- Cu2SnS3 (F-43m, disordered ZnS type): unit cell (experimental) a = 5.43 Å
- Zr2TlN (211 MAX phase): unit cell (experimental) a = 3.3 Å, c = 14.71 Å
- Ni6AlTa (P63/mmc, polycrystal, hexagonal D0_24, phase within multiphase Ni-Al-Ta alloy, composition near nominal): unit cell (experimental) c = 8.329 Å
- Bi4Se3 (R-3m, hexagonal axes, R-3m): unit cell (experimental) a = 4.27 Å, c = 40 Å